{"formula": "Al (293 K)", "source": "experimental", "Grüneisen parameter": 2.17}
{"formula": "SrO (Fm-3m, rock salt, thermodynamic, from expansion, bulk modulus and heat capacity, 296 K)", "source": "experimental", "Grüneisen parameter": 1.733}